Values from experiment

- Rh2FeSn (Heusler, for Sn, 300 K): hyperfine field (measured) 48 kOe
- Fe0.07Co0.93 (for Co): hyperfine field (measured) 236 kOe
- Ho3Fe5O12 (garnet, tetrahedral site, for Fe, 303 K): hyperfine field (measured) 390 kOe
- Fe4C (Fe4N type, cube-corner Fe site; ordered regions in aged martensite, for Fe, 80 K): hyperfine field (measured) 386 kOe
- CdCr2Se4 (Fd-3m, polycrystal, spinel, isotropic part, for Cd, 4.2 K): hyperfine field (measured) 136.2 kOe
- MnTe (hexagonal, for Mn, 4.2 K): hyperfine field (measured) 437 kOe
- Rh2MnSn (Fm-3m, L2_1 Heusler, dilute Ru impurity at Rh site, for Ru, 77 K): hyperfine field (measured) 190.4 kOe
- NdIr2 (for Ir, 4.2 K): hyperfine field (measured) 48 kOe